## CaHPO4(H2O)2 (brushite)
Experimental results
monoclinic angle β: 118.54 °

## Ba4Ge2Sb2Te10 (monoclinic)
Experimental results
monoclinic angle β: 90.16 °

## K3BP2
Experimental results
monoclinic angle β: 110.99 °

## HgCrO4(H2O)0.5 (monoclinic)
Experimental results
monoclinic angle β: 121.01 °

## Li2FeSiO4 (P21/n)
Experimental results
monoclinic angle β: 99.27 °

## (NPF2)4 (monoclinic, high-temperature form)
Experimental results
monoclinic angle β: 111.1 °

## Ni3Sn4 (D7a)
Experimental results
monoclinic angle β: 105 °

## Rb0.25MnO2 (2x4 tunnel structure, C2/m setting)
Experimental results
monoclinic angle β: 91.29 °

## Ca(BO(OH)2)2 (vimsite)
Experimental results
monoclinic angle β: 91.31 °

## Fe5H2(PO4)4(H2O)4 (hureaulite type, 173 K)
Experimental results
monoclinic angle β: 96.23 °

## Mg3(PO4)2 (farringtonite)
Experimental results
monoclinic angle β: 94.08 °

## TbBr3(H2O)6 (monoclinic)
Experimental results
monoclinic angle β: 93.35 °

## CoAs2 (monoclinic)
Experimental results
monoclinic angle β: 90.45 °

## Na2Co(SO4)2(H2O)4 (cobalt blödite)
Experimental results
monoclinic angle β: 100.35 °

## Zn3(VO4)2 (γ)
Experimental results
monoclinic angle β: 98.8 °

## Al4Si4O10(OH)8 (metahalloysite)
Experimental results
monoclinic angle β: 100 °